Measurements on MnPd yield a Néel temperature of 813 K. Measurements on LuFeO3 (orthorhombic, approximate value) yield a Néel temperature of 600 K. Measurements on Cs2FeBr5(H2O) yield a Néel temperature of 14.2 K. By experiment, one obtains for UN0.94C0.06 a Néel temperature of 18.3 K. Measurements on ErAs (film, epitaxial film) yield a Néel temperature of 4.5 K. By experiment, one obtains for XeFeF9 a Néel temperature of 112 K. By experiment, one obtains for Mn3GaN (Pm-3m, powder, perovskite type, first-order transition with lattice contraction on heating) a Néel temperature of 298 K. By experiment, one obtains for MnSi (P213, B20, bulk, helimagnetic ordering temperature) a Néel temperature of 30 K. Measurements on UPt3 (approximate, weak antiferromagnetism) yield a Néel temperature of 5 K. By experiment, one obtains for BaCdVO(PO4)2 (polycrystal, approximate) a Néel temperature of 1.05 K. Measurements on HoNi2B2C (I4/mmm, LuNi2B2C type) yield a Néel temperature of 6.5 K. Measurements on Cr0.886Ru0.114 yield a Néel temperature of 392 K. By experiment, one obtains for GdIn (tetragonal) a Néel temperature of 28 K. By experiment, one obtains for LuFeO3 (orthorhombic, Fe sublattice ordering, hydrothermal sample) a Néel temperature of 623 K. By experiment, one obtains for TbMnO3 (onset of sinusoidal spin density wave) a Néel temperature of 42 K. Measurements on Ir2MnAl (L21) yield a Néel temperature of 500 K. By experiment, one obtains for DyOCl (P4/nmm) a Néel temperature of 9 K. By experiment, one obtains for DyCrO3 (second Neel point TN2, ordering of Dy spins only; Cr spins order at higher temperature) a Néel temperature of 2.01 K. Measurements on Fe3(PO4)2(H2O)8 yield a Néel temperature of 8.84 K. By experiment, one obtains for Nd (ordering of cubic sites) a Néel temperature of 7.5 K. By experiment, one obtains for BaMnF4 a Néel temperature of 27 K. By experiment, one obtains for Eu3In2P4 (canted antiferromagnet, saturates at about 1 T) a Néel temperature of 14.5 K. Measurements on BiMn3Cr4O12 (A-site-ordered perovskite, Mn sublattice ordering, second lower transition) yield a Néel temperature of 48 K. Measurements on Sm3Ga5O12 (Ia-3d, garnet, second of two samples) yield a Néel temperature of 0.922 K. Measurements on FeSO4F yield a Néel temperature of 100 K. By experiment, one obtains for NdCrO3 (canted antiferromagnet) a Néel temperature of 214 K. Measurements on LaVO3 (Pnma, orthorhombic perovskite) yield a Néel temperature of 142 K. By experiment, one obtains for CrPO4 (β, CrVO4 type) a Néel temperature of 22 K. Measurements on CeRhIn5 (P4/mmm, HoCoGa5 type) yield a Néel temperature of 3.8 K. By experiment, one obtains for LuMnO3 (P63cm, powder, hexagonal) a Néel temperature of 90 K. By experiment, one obtains for CePt2In7 (I4/mmm) a Néel temperature of 5.2 K. Measurements on GdCoSi2 (Cmcm, CeNiSi2 type) yield a Néel temperature of 7.5 K.